Reported measurements

Researchers measured KNaPt(CN)4(H2O)3 (C2 site, for Pt-C) and found that its bond length is 2.01 Å.